Measured properties

[experimental] Si (for K): defect level below the conduction band = 0.1 eV
[experimental] Si (donor, thermal emission energy, lowered by electric field, for oxygen donor (450 C heat treatment)): defect level below the conduction band = 0.15 eV
[experimental] Si (electron trap, for Ag): defect level below the conduction band = 0.54 eV
[experimental] Si (acceptor, E center, electron- or gamma-irradiated, for vacancy-phosphorus pair): defect level below the conduction band = 0.43 eV
[experimental] Si (single acceptor, fourfold coordinated configuration, for trivacancy): defect level below the conduction band = 0.075 eV
[experimental] Si (deep acceptor, for vacancy-oxygen complex (A center)): defect level below the conduction band = 0.18 eV
[experimental] BN (cubic, donor, activation energy, for S): defect level below the conduction band = 0.32 eV
[experimental] GaP (F-43m, zincblende, deep donor, P site, for O): defect level below the conduction band = 0.89 eV
[experimental] SiC (P63mc, 6H, donor, thermal ionization energy at nitrogen concentration about 3e18 cm-3, for N): defect level below the conduction band = 0.066 eV
[experimental] GaP (donor, for Te): defect level below the conduction band = 0.089 eV
[experimental] Si (donor, thermal ionisation energy, for Sb): defect level below the conduction band = 0.039 eV
[experimental] Si (acceptor -/0, interstitial, for Mn): defect level below the conduction band = 0.11 eV
[experimental] GaAs (deep donor, approximate value, for EL2 native defect (As antisite related)): defect level below the conduction band = 0.75 eV
[experimental] Si (double minus charge state, electron-irradiated n-type collector, for divacancy): defect level below the conduction band = 0.24 eV
[experimental] SiC (P63mc, 4H, double acceptor, (-/2-) charge transition, hexagonal site, 51Cr implanted, for Cr): defect level below the conduction band = 0.15 eV
[experimental] C (diamond, donor, substitutional N relaxed along one C neighbour, for N): defect level below the conduction band = 1.7 eV